Experimental results

Cu (soft-annealed, before irradiation) was studied experimentally, and its Vickers hardness equals 41 kgf/mm².

As measured, HfN (microhardness) is found to have a Vickers hardness of 2600 kgf/mm².